{"formula": "Cu0.879Au0.121 (293 K)", "source": "lab-measured", "resistivity [μΩ cm]": 7.2}
{"formula": "W0.901Re0.099 (powder-metallurgy alloy, composition converted from 10 wt% Re, 1200 K)", "source": "lab-measured", "resistivity [μΩ cm]": 43}